{"formula": "Mo (bcc)", "source": "experimental", "bulk modulus [GPa]": 265}
{"formula": "ZrSiO4", "source": "experimental", "bulk modulus [GPa]": 228}
{"formula": "NaCl (isothermal, converted from adiabatic, 596 K)", "source": "experimental", "bulk modulus [GPa]": 18.98}
{"formula": "ZnS (polycrystal, 298 K)", "source": "experimental", "bulk modulus [GPa]": 69}
{"formula": "Al2SiO5 (sillimanite, 300 K)", "source": "experimental", "bulk modulus [GPa]": 171}
{"formula": "BP (F-43m)", "source": "experimental", "bulk modulus [GPa]": 172}
{"formula": "AlN (P63mc, wurtzite, 300 K)", "source": "experimental", "bulk modulus [GPa]": 210}
{"formula": "Fe0.8Mg1.2SiO4 (Fd-3m, powder, spinel (ringwoodite))", "source": "experimental", "bulk modulus [GPa]": 183.1}
{"formula": "NH4ClO4 (solid, isothermal, methanol:ethanol medium, pressure derivative 4, 298 K)", "source": "experimental", "bulk modulus [GPa]": 20.3}
{"formula": "Sr", "source": "experimental", "bulk modulus [GPa]": 12.1}
{"formula": "Pd77.5Cu6Si16.5 (amorphous, metallic glass, derived from measured elastic constants, 298 K)", "source": "experimental", "bulk modulus [GPa]": 182}
{"formula": "CaTiO3", "source": "experimental", "bulk modulus [GPa]": 179}